Reported measurements

- HfMo2 (Laves): superconducting temperature (measured) 0.07 K
- TaNb2HfZrTi (polycrystal, spark plasma sintered, minor Fe impurity phase, at 50 Oe): superconducting temperature (measured) 7.6 K
- YBa2Cu3O7 (Pmmm, 123-O, highest reported): superconducting temperature (measured) 90 K
- NaBi (half of normal resistance lost): superconducting temperature (measured) 2.2 K
- CuS (P63/mmc, B18): superconducting temperature (measured) 1.6 K
- TaS2 (powder, 2H): superconducting temperature (measured) 0.75 K
- Tl1.64Ba2Ca1.87Cu3.11O10 (tetragonal, unspecified oxygen excess): superconducting temperature (measured) 125 K
- Nb0.55Mo0.45: superconducting temperature (measured) 0.15 K
- Bi2Sr2CaCu2O8 (2212, oxygen content unspecified (Oy)): superconducting temperature (measured) 85 K
- Pd0.85Ag0.15H0.925: superconducting temperature (measured) 14 K
- Nd1.85Ce0.15CuO4 (film, optimum doping, approximate): superconducting temperature (measured) 24 K
- SrTiO3 (electron-doped or oxygen-deficient): superconducting temperature (measured) 0.3 K
- UPt3 (upper of two split zero-field transitions): superconducting temperature (measured) 0.54 K
- LiFeAs (111 type): superconducting temperature (measured) 18 K
- RuSr2GdCu2O8 (P4/mmm, polycrystal, approximate resistive onset, zero field; zero resistance only near 30 K): superconducting temperature (measured) 50 K
- Bi2Sr2Ca0.9Y0.1Cu2O8.23: superconducting temperature (measured) 90 K
- ZrNi2Ga (Heusler): superconducting temperature (measured) 2.9 K
- Bi2Sr2CaCu2O8 (film, 2212, zero resistance, film with c = 30.899 A, oxygen content not determined): superconducting temperature (measured) 83 K
- Rb0.25WO3 (hexagonal tungsten bronze): superconducting temperature (measured) 7 K
- V2(Hf0.5Zr0.5) (Fd-3m, C15 (Laves phase)): superconducting temperature (measured) 10 K
- TmBaSrCu3O7 (Pmmm, approximate maximum value, multiphase sample): superconducting temperature (measured) 88 K
- La1.85Sr0.15Cu0.975Zn0.025O4 (zero resistance, oxygen content 4-y): superconducting temperature (measured) 10 K
- TaS2 (powder, 2H): superconducting temperature (measured) 0.8 K
- TlBa2Ca3Cu4O11 (approximate): superconducting temperature (measured) 108 K